{"formula": "BaTi2O5 (floating-zone grown)", "source": "measured", "unit cell": "a = 16.909 Å, b = 3.937 Å, c = 9.419 Å"}
{"formula": "(NH4)6Sb4F12(SO4)3 (P3, trigonal, 298 K)", "source": "measured", "unit cell": "a = 17.104 Å, c = 7.543 Å"}
{"formula": "Ba0.95Sr0.05Ti0.9Zr0.1O3 (Pm-3m, ceramic, cubic perovskite)", "source": "measured", "unit cell": "a = 4.025 Å"}
{"formula": "PrFe0.7Ni0.3O3 (powder, orthorhombic perovskite)", "source": "measured", "unit cell": "a = 5.522 Å, b = 7.742 Å, c = 5.462 Å"}
{"formula": "(Cs6I0.6Cl0.4)2Cs5(Ga15Ge9Se48) (tetragonal)", "source": "measured", "unit cell": "a = 14.427 Å, c = 28.082 Å"}
{"formula": "Dy3(BO3)2F3 (293 K)", "source": "measured", "unit cell": "a = 12.392 Å, b = 6.164 Å, c = 8.306 Å"}
{"formula": "TiN (cubic)", "source": "measured", "unit cell": "a = 4.242 Å"}
{"formula": "H2O (P41212, ice III, quenched, at atmospheric pressure, 100 K)", "source": "measured", "unit cell": "a = 6.73 Å, c = 6.83 Å"}
{"formula": "ErNiB4 (YCrB4 type, 298 K)", "source": "measured", "unit cell": "a = 5.792 Å"}
{"formula": "Nb88.8Ni3.7Ti6.5Co0.9 (polycrystal, bcc, Nb-rich phase in multiphase annealed alloy, composition by EDS)", "source": "measured", "unit cell": "a = 3.306 Å"}
{"formula": "Gd0.5Yb0.5PO4 (I41/amd, zircon type (xenotime))", "source": "measured", "unit cell": "a = 6.865 Å, c = 6.004 Å"}
{"formula": "La1.9Bi0.1Cu0.5Mn1.5O6 (powder, orthorhombic perovskite, 298 K)", "source": "measured", "unit cell": "a = 5.508 Å, b = 7.793 Å, c = 5.534 Å"}
{"formula": "Ba4Cd3Gd2S10 (orthorhombic)", "source": "measured", "unit cell": "a = 4.173 Å, b = 17.928 Å, c = 26.638 Å"}
{"formula": "Nb2O5 (H, α-monoclinic)", "source": "measured", "unit cell": "c = 19.35 Å"}
{"formula": "K2ThF6 (Fm-3m, C1 type)", "source": "measured", "unit cell": "a = 5.99 Å"}
{"formula": "Nb0.18Re0.82 (I-43m, A12)", "source": "measured", "unit cell": "a = 9.641 Å"}
{"formula": "(NH4)3Ga2(PO4)3 (monoclinic)", "source": "measured", "unit cell": "a = 13.462 Å"}
{"formula": "Mn5Ge2 (hexagonal, B8_2 type, high-temperature phase, superstructure cell)", "source": "measured", "unit cell": "a = 7.191 Å, c = 39.19 Å"}
{"formula": "CoO2", "source": "measured", "unit cell": "a = 2.806 Å"}
{"formula": "TmInAu2 (Fm-3m, Heusler type, cubic cell doubled relative to CsCl cell, 298 K)", "source": "measured", "unit cell": "a = 6.856 Å"}
{"formula": "TaSe2 (2H)", "source": "measured", "unit cell": "a = 3.437 Å"}
{"formula": "AlO(OH) (boehmite, lepidocrocite type)", "source": "measured", "unit cell": "a = 2.868 Å, b = 12.227 Å, c = 3.7 Å"}
{"formula": "EuHo2S4 (CaFe2O4 type)", "source": "measured", "unit cell": "a = 11.882 Å"}
{"formula": "TaSi2 (hexagonal)", "source": "measured", "unit cell": "a = 4.782 Å, c = 6.569 Å"}